Ne (cubic) | experimental | melting point 24.6 K
Tl3AsSe3 | experimental | melting point 584 K
Nb2Be19 (hexagonal, melting or decomposition, not distinguished) | experimental | melting point 1978 K
YLiF4 (I41/a, Nd-doped laser crystal) | experimental | melting point 1103 K
CoO | experimental | melting point 2070 K
PuCl3 | experimental | melting point 1040 K
Sn (ITS-90 freezing point at 1 atm) | experimental | melting point 505.08 K
Sb2S3 (orthorhombic) | experimental | melting point 833 K
BaF2 | experimental | melting point 1618 K
LuB12 (incongruent) | experimental | melting point 2443 K
Ta4ZrC5 | experimental | melting point 4205 K
Zn3(PO4)2 (congruent) | experimental | melting point 1333 K